As measured, Er (hexagonal) is found to have a melting point of 1529 °C. As measured, Ce is found to have a melting point of 800 °C.